Measured properties

When FeO (fcc magnetic-ion lattice) is measured, the Néel temperature is 198 K.